Values from experiment

In the laboratory, Fe0.942Si0.058 (3 wt% Si, saturation induction) shows a saturation magnetisation of 2.01 T.